According to lab measurements, Pb (at 1000 nm) has an extinction coefficient of 5.4. According to lab measurements, MoN (film, at 488 nm) has an extinction coefficient of 2.7. In the laboratory, InP (at 248 nm) shows an extinction coefficient of 3.5. In the laboratory, As2Se3 (at 683 nm, along c) shows an extinction coefficient of 0.00034. According to lab measurements, Zn (at 1060 nm, 298 K) has an extinction coefficient of 3.5. According to lab measurements, InP (at 124 nm) has an extinction coefficient of 1.2. According to lab measurements, InP (at 12000 nm, 300 K) has an extinction coefficient of 0.00053. In the laboratory, Na (at 632.8 nm) shows an extinction coefficient of 2.6. According to lab measurements, TiO2 (film, at 640 nm, 280 nm thick, substrate at 175 C) has an extinction coefficient of 0.003. In the laboratory, K (at 472 nm) shows an extinction coefficient of 1. According to lab measurements, TiO2 (film, at 640 nm, 140 nm thick, substrate at 250 C) has an extinction coefficient of 0.012. According to lab measurements, LiNbO3 (at 3e+06 nm, along c) has an extinction coefficient of 0.01.